Reported measurements

When Zn4Si2O7(OH)2(H2O) (hemimorphite, single observed shear mode, near a-c plane; along = direction cosines, along [-0.092,0.027,-0.995], 298 K) is measured, the transverse speed of sound is 3361 m/s.

When SiC (ceramic, sintered plate, average of nine points) is measured, the transverse speed of sound is 7220 m/s.

Researchers measured Pb0.97Mn0.03Te and found that its transverse speed of sound is 1548 m/s.

When SiO2 (quartz, slow shear mode C, SC cut (phi 22°, theta 34°), along normal to SC cut) is measured, the transverse speed of sound is 3600 m/s.